Values from experiment

Ba (bcc) | experimental | standard entropy 62 J/(mol K)
La2O3 (hexagonal, 298.15 K) | experimental | standard entropy 127 J/(mol K)
Cs2SO4 (orthorhombic) | experimental | standard entropy 212 J/(mol K)
Ag2S (acanthite, 298.15 K) | experimental | standard entropy 143 J/(mol K)
LiH (298.15 K) | experimental | standard entropy 20 J/(mol K)
Sc (P63/mmc, α, close-packed hexagonal, 298 K) | experimental | standard entropy 35 J/(mol K)
CrCl3 (D0_4, trigonal, 298 K) | experimental | standard entropy 123 J/(mol K)
V (298 K) | experimental | standard entropy 29 J/(mol K)
CaC2 (C11, 298 K) | experimental | standard entropy 70 J/(mol K)
LiBr(H2O) (298.15 K) | experimental | standard entropy 110 J/(mol K)
CuCl2 (monoclinic, 298 K) | experimental | standard entropy 108 J/(mol K)
CaZn (δ, 298 K) | experimental | standard entropy 67 J/(mol K)
NaF (298.15 K) | experimental | standard entropy 52 J/(mol K)
Ta (bcc, 298 K) | experimental | standard entropy 42 J/(mol K)
Yb (Fm-3m, β, fcc, 298 K) | experimental | standard entropy 60 J/(mol K)
N2O5 (solid, 298 K) | experimental | standard entropy 179 J/(mol K)
CdSO4(H2O) (298 K) | experimental | standard entropy 154 J/(mol K)
HgS (black, 298 K) | experimental | standard entropy 88 J/(mol K)
MoO2 (298 K) | experimental | standard entropy 46 J/(mol K)
ThO2 (cubic, 298 K) | experimental | standard entropy 65 J/(mol K)
NbC (298 K) | experimental | standard entropy 36 J/(mol K)
CaAl2SiO6 (Ca-Tschermak, 298 K) | experimental | standard entropy 144 J/(mol K)
NaO2 (298 K) | experimental | standard entropy 116 J/(mol K)
CrCl2 (orthorhombic) | experimental | standard entropy 115 J/(mol K)
Mn (alpha, 298.15 K) | experimental | standard entropy 32 J/(mol K)
W (Im-3m, bcc, 298 K) | experimental | standard entropy 34 J/(mol K)
InI (298 K) | experimental | standard entropy 130 J/(mol K)
Sc (P63/mmc, α, 298 K) | experimental | standard entropy 35 J/(mol K)
CuSO4(H2O) (298 K) | experimental | standard entropy 146 J/(mol K)
HgI2 (P42/nmc, red tetragonal, 298.15 K) | experimental | standard entropy 181 J/(mol K)
MgSe (298 K) | experimental | standard entropy 63 J/(mol K)
K2Al2Si2O8 (298 K) | experimental | standard entropy 266 J/(mol K)